Reported measurements

When Fe0.47Rh0.53 (Pm-3m, powder, ordered CsCl type, approximate; ferromagnetic state above 60 C, for Fe) is measured, the ordered moment is 3 μB.
Researchers measured TbAg2In (Fm-3m, L2_1 (Heusler), for Tb, 1.6 K) and found that its ordered moment is 5.6 μB.
Researchers measured YBa2Cu2.98Fe0.02O6.1 (saturation, M2 site (Cu2 planes), site average with Fe, for Cu) and found that its ordered moment is 0.54 μB.
When NpCo2 (Fd-3m, cubic Laves phase (MgCu2 type), for Co) is measured, the ordered moment is 0.15 μB.
Researchers measured Yb2Cu2O5 (for Yb) and found that its ordered moment is 1.4 μB.
Researchers measured Pr0.7Sr0.3MnO3 (for Pr) and found that its ordered moment is 0.273 μB.
When Pr0.89Fe4Sb12 (filled skutterudite, zero field, antiparallel to Pr, for Fe, 1 K) is measured, the ordered moment is 0.19 μB.
Researchers measured DyCoSn (Pnma, TiNiSi type, for Dy) and found that its ordered moment is 5.6 μB.
When Ho2Fe14BH3.1 (4g site, R13, for Ho, 20 K) is measured, the ordered moment is 9.55 μB.
Researchers measured Mn0.547Zn0.372Fe2.081O4 (Fd-3m, ceramic, spinel, octahedral B site, for Fe, 80 K) and found that its ordered moment is 4.26 μB.
When La2CuO4 (antiferromagnetic Néel state, for Cu) is measured, the ordered moment is 0.48 μB.
When Nd3Ni10Co3B2 (Nd e site, for Nd, 1.5 K) is measured, the ordered moment is 2.2 μB.
Researchers measured Y2Co7B3 (P6/mmm, Co 2c site, for Co) and found that its ordered moment is 1.66 μB.
Researchers measured NdBa2Cu2NbO8 (powder, approximate, for Cu) and found that its ordered moment is 0.5 μB.
When GeCo2O4 (Fd-3m, cubic, for Co, 4.2 K) is measured, the ordered moment is 3.2 μB.
When MnAu2 (for Mn) is measured, the ordered moment is 3 μB.